KFeS2 possesses an energy gap of around 0.35 eV.

CaGa2S4 exhibits an energy gap of 4.2 eV.